Measured properties

Q: What magnetic order has been measured for TbGa (Cmcm, CrB type)?
A: ferromagnetic.